E_g(Bi2O2NCN) = 1.8 eV.

SrTaO2N's energy gap is around 2.1 eV.

The energy gap in BaSi2O2N2 amounts to around 6.6 eV.

Another example is YN, with an energy gap of 1.5 eV.